{"formula": "Mo2C (hexagonal)", "source": "measured", "unit cell": "a = 3.007 Å, c = 4.729 Å"}
{"formula": "FeCu2Al7 (P4/mnc, E9a)", "source": "measured", "unit cell": "a = 6.32 Å, c = 14.78 Å"}
{"formula": "MnTe (F-43m, film, zincblende)", "source": "measured", "unit cell": "a = 6.33 Å"}
{"formula": "Dy2Co7B3 (P6/mmm, 298 K)", "source": "measured", "unit cell": "c = 12.84 Å"}
{"formula": "Cu2ZnSnSe4 (tetragonal)", "source": "measured", "unit cell": "c = 11.338 Å"}
{"formula": "Ag3Sn (D0_a)", "source": "measured", "unit cell": "a = 5.968 Å, b = 4.78 Å, c = 5.184 Å"}
{"formula": "TiN (film, fcc, sputtered film)", "source": "measured", "unit cell": "a = 4.22 Å"}
{"formula": "CuY3SnS7 (hexagonal)", "source": "measured", "unit cell": "a = 9.67 Å"}